Reported measurements

compound	density (experimental) [g/cm³]
K4Ca(Mo7O24)(H2O)7 (P21/c)	3.191
FeH(SO4)2(H2O)4 (rhomboclase)	2.23
Y1.34Gd0.60Eu0.06O3 (Eu site total includes Pr co-dopant)	5.9
Ti2O3 (trigonal)	4.6
TiO2 (P42/mnm, rutile, theoretical density)	4.25
PbI2 (P-3m1, CdI2 type, X-ray density)	6.211
Au9In4 (P-43m, Al4Cu9 type)	15.6
Li4(OH)3Br (solid close to the peritectic temperature of 289 C)	1.85
Ca2MnAl2BSi4O15(OH) (P-1, manganaxinite)	3.31
CrS	4.09
(PbO)3(H2O) (P4/mnc, tetragonal)	7.592
Cu (electrolytic, hard-drawn, 293 K)	8.9
Zn13Al8Cu7(SO4)2O30(H2O)34 (glaukokerinite)	2.75
CsGa(SO4)2(H2O)12 (alum, 298 K)	2.127
C60	1.65
Al2SiO5 (Pnnm, andalusite, printed as specific gravity)	3.15